Pd2MnGe (Fm-3m, L2_1, partially disordered) was studied experimentally, and its Curie temperature equals 260 K.